Cu0.71Zn0.29 (273 to 373 K) by measurement -> linear thermal expansion coefficient 19.06 10⁻⁶/K
Ga2O3 (β, along [100], 600 K) by measurement -> linear thermal expansion coefficient 1.24 10⁻⁶/K
(ZrO2)0.92(Y2O3)0.08 (ceramic, approximate value, >98% dense, 293 to 1273 K) by measurement -> linear thermal expansion coefficient 11 10⁻⁶/K
Gd2O3 (cubic, mean) by measurement -> linear thermal expansion coefficient 8.2 10⁻⁶/K
SiO2 (amorphous, 800 K) by measurement -> linear thermal expansion coefficient 0.54 10⁻⁶/K
Zr (P63/mmc, hcp, commercially pure (unalloyed reactor grade and grade 702), 298 K) by measurement -> linear thermal expansion coefficient 5.89 10⁻⁶/K
Fe (δ, 1667 to 1775 K) by measurement -> linear thermal expansion coefficient 23.6 10⁻⁶/K
Cr3Si (cubic, 293 to 1073 K) by measurement -> linear thermal expansion coefficient 11.5 10⁻⁶/K
C (Fd-3m, diamond, 293 to 1073 K) by measurement -> linear thermal expansion coefficient 3.14 10⁻⁶/K
BaZrO3 (film, cubic, flame-sprayed coating, 10% porosity, 294 to 1373 K) by measurement -> linear thermal expansion coefficient 6.3 10⁻⁶/K
Zr2PbC by measurement -> linear thermal expansion coefficient 8.2 10⁻⁶/K
TiC by measurement -> linear thermal expansion coefficient 8.8 10⁻⁶/K
Mg2Al4Si5O18 (ceramic, cordierite, sample density 2.51 g/cm3, 298 to 1373 K) by measurement -> linear thermal expansion coefficient 2.7 10⁻⁶/K
Cu2OCl2 (melanothallite, along b) by measurement -> linear thermal expansion coefficient -26.7 10⁻⁶/K
PdSi by measurement -> linear thermal expansion coefficient 16 10⁻⁶/K
BaYCo1.6Fe0.4O6 (double perovskite, oxygen-deficient (O6-delta), wide-range average, may include chemical expansion, 303 to 1173 K) by measurement -> linear thermal expansion coefficient 18 10⁻⁶/K